Reported measurements

Experiment gives Ti (β, for O, 1173 to 1673 K) a diffusion prefactor D0 of 0.45 cm²/s.
Experiment gives Au (for Au, 973 to 1173 K) a diffusion prefactor D0 of 0.117 cm²/s.
Experiment gives Au (fcc, for Au) a diffusion prefactor D0 of 0.09 cm²/s.
Experiments find that Fe (α, for Cu, 1068 to 1175 K) has a diffusion prefactor D0 of 4.2 cm²/s.
Experiments find that Al (fcc, for Al) has a diffusion prefactor D0 of 0.1 cm²/s.
Experiment gives C (for Th, along c, 2073 to 2473 K) a diffusion prefactor D0 of 2.48 cm²/s.
Experiments find that Tl (P63/mmc, hcp, for Ag, along a, 358 to 499 K) has a diffusion prefactor D0 of 0.038 cm²/s.
Experiments find that Fe (γ, chemical diffusion, 0-0.59 at.% Mo, for Mo, 1423 to 1533 K) has a diffusion prefactor D0 of 0.068 cm²/s.
Experiment gives Ni (Fm-3m, fcc, for Ni) a diffusion prefactor D0 of 1.9 cm²/s.
Experiment gives Ti (polycrystal, β, high-energy term of two-exponential fit, for Cu, 1233 to 1733 K) a diffusion prefactor D0 of 11.3 cm²/s.
Experiment gives Sn (I41/amd, white tin, for Au, along a) a diffusion prefactor D0 of 0.16 cm²/s.
Experiment gives Yb (polycrystal, α, for Yb, 823 to 983 K) a diffusion prefactor D0 of 0.034 cm²/s.